Values from experiment

| composition | static permittivity, experimental |
|---|---|
| KAl2(AlSi3O10)(OH)2 (muscovite, ruby mica, at 100 Hz to 3 kHz, 299 K) | 5.4 |
| Y3Ga5O12 (Ia-3d, garnet) | 12.6 |
| Sc2O3 (film, 5.5 nm film by atomic layer deposition at 290 C) | 17 |
| La(Co0.5Ti0.5)O3 (P21/c, ceramic, monoclinic perovskite, at microwave frequencies) | 30 |
| B (DC, approximate value) | 14 |
| BaTiO3 (tetragonal perovskite, approximate, along c, 298 K) | 200 |
| MgO | 9.64 |
| BeO (ceramic, 99% pure, at 1 MHz, 773 K) | 6.9 |
| Gd0.3Ga0.1O0.6 (film, stack on GaAs including 1 nm Ga2O3 template layer) | 20.8 |
| Al2O3 (ceramic, commercial 99% alumina ceramic, at 1 MHz, 298 K) | 9.35 |
| KBr (300 K) | 4.88 |
| KBr (at 100 kHz, 360 K) | 4.97 |
| ZnO (hexagonal 6mm, unclamped (constant stress), in the basal plane) | 9.16 |
| CsI (Pm-3m, CsCl structure, 200 K) | 6.46 |
| Si (high resistivity, microwave substrate) | 12 |
| Bi10Ti5Nb2O30 (film, 2-1 natural superlattice of Bi3TiNbO9 and Bi4Ti3O12, at 1 MHz, film on Pt-coated Si) | 350 |
| Bi1.5Zn1.0Nb1.5O7 (Fd-3m, ceramic, cubic pyrochlore, approximate value, 298 K) | 160 |
| BeO (ceramic, at 1 MHz, 99% pure, 298 K) | 6.4 |
| BaTiO3 (ceramic, at 1 kHz, spark plasma sintered) | 4301 |
| LiIO3 (in the basal plane) | 8 |
| Ca(Li0.283Nb0.567Ti0.15)O3 (ceramic, microwave frequency, oxygen deficient) | 39 |
| Pb5Ge3O11 (along a) | 22 |
| KAl2(AlSi3O10)(OH)2 (muscovite, typical value) | 6.9 |
| Mg4NbTaO9 (ceramic, microwave frequency) | 11.8 |